Reported measurements

[measured] TiTe2 (P-3m1, CdI2 type): unit cell = a = 3.79 Å, c = 6.45 Å
[measured] Na6Mn2(Al6Si6O24)(SO4)2 (cubic): unit cell = a = 8.978 Å
[measured] SiO2 (P3121, powder, alpha quartz, 298 K): unit cell = a = 4.913 Å, c = 5.405 Å
[measured] CaAl0.5Nb0.5O3 (perovskite): unit cell = a = 5.38 Å, b = 5.415 Å, c = 7.626 Å
[measured] MgSiO3 (perovskite, 300 K): unit cell = b = 4.929 Å
[measured] Mg3Gd (β1 (fcc), precipitate in Mg alloy matrix): unit cell = a = 7.4 Å
[measured] KNa2Ca2Si8O19(OH)(H2O)6 (mountainite): unit cell = a = 13.7 Å, b = 6.58 Å, c = 13.75 Å
[measured] AlSb (F-43m, zincblende, 300 K): unit cell = a = 6.133 Å